{"formula": "Al2Se3 (298 K)", "source": "experimental", "standard entropy [J/(mol K)]": 157}
{"formula": "Mo2C (orthorhombic, 298 K)", "source": "experimental", "standard entropy [J/(mol K)]": 65.8}
{"formula": "Ca3Si(OH)6(SO4)(CO3)(H2O)12 (thaumasite, 298 K)", "source": "experimental", "standard entropy [J/(mol K)]": 897.1}
{"formula": "NiSO4(H2O)6 (tetrahedral)", "source": "experimental", "standard entropy [J/(mol K)]": 332.17}
{"formula": "Na2CO3(H2O)10 (natron)", "source": "experimental", "standard entropy [J/(mol K)]": 562.7}
{"formula": "SiC (298 K)", "source": "experimental", "standard entropy [J/(mol K)]": 16.485}
{"formula": "V3O5 (298 K)", "source": "experimental", "standard entropy [J/(mol K)]": 163}
{"formula": "PtS2 (298 K)", "source": "experimental", "standard entropy [J/(mol K)]": 74.7}
{"formula": "Sm14W4O33", "source": "experimental", "standard entropy [J/(mol K)]": 1416}
{"formula": "Pb (298 K)", "source": "experimental", "standard entropy [J/(mol K)]": 65}
{"formula": "Al2SiO5 (sillimanite, natural Sri Lanka crystal, 0.26 wt% Fe2O3, 298.15 K)", "source": "experimental", "standard entropy [J/(mol K)]": 95.4}
{"formula": "Ta (Im-3m, bcc, 298 K)", "source": "experimental", "standard entropy [J/(mol K)]": 41.45}
{"formula": "Nb2C (β, hexagonal, 298 K)", "source": "experimental", "standard entropy [J/(mol K)]": 67}
{"formula": "FeTi (298 K)", "source": "experimental", "standard entropy [J/(mol K)]": 52.72}
{"formula": "In (298 K)", "source": "experimental", "standard entropy [J/(mol K)]": 58.1}
{"formula": "Fe3O4 (magnetite, internally consistent dataset, optimised value, 298 K)", "source": "experimental", "standard entropy [J/(mol K)]": 146.11}
{"formula": "Eu (Im-3m, bcc, 298 K)", "source": "experimental", "standard entropy [J/(mol K)]": 77.82}
{"formula": "PbO (α, tetragonal)", "source": "experimental", "standard entropy [J/(mol K)]": 66}
{"formula": "MgAl2O4 (Fd-3m, spinel, assessed for consistency with phase equilibria, 298 K)", "source": "experimental", "standard entropy [J/(mol K)]": 84.54}
{"formula": "MgO (finely crystalline, 298 K)", "source": "experimental", "standard entropy [J/(mol K)]": 27.95}
{"formula": "KFeO2 (298 K)", "source": "experimental", "standard entropy [J/(mol K)]": 87.9}
{"formula": "Na2Si2O5 (orthorhombic, 298 K)", "source": "experimental", "standard entropy [J/(mol K)]": 165}
{"formula": "SrZrO3 (monoclinic)", "source": "experimental", "standard entropy [J/(mol K)]": 115}
{"formula": "Ca4Al2Cl2(OH)12(H2O)4 (298 K)", "source": "experimental", "standard entropy [J/(mol K)]": 731}
{"formula": "MgO (298.15 K)", "source": "experimental", "standard entropy [J/(mol K)]": 26.94}
{"formula": "TlBr (298.15 K)", "source": "experimental", "standard entropy [J/(mol K)]": 119.7}
{"formula": "ZnSe (from fit to measured heat capacities, 298 K)", "source": "experimental", "standard entropy [J/(mol K)]": 72.12}
{"formula": "CuCl (298 K)", "source": "experimental", "standard entropy [J/(mol K)]": 86.2}
{"formula": "Ba2Sn (298 K)", "source": "experimental", "standard entropy [J/(mol K)]": 126.8}
{"formula": "Ag2FeSnS4 (298 K)", "source": "experimental", "standard entropy [J/(mol K)]": 319}
{"formula": "TiS2 (298.15 K)", "source": "experimental", "standard entropy [J/(mol K)]": 78.4}
{"formula": "Mg(OH)2 (298 K)", "source": "experimental", "standard entropy [J/(mol K)]": 63.68}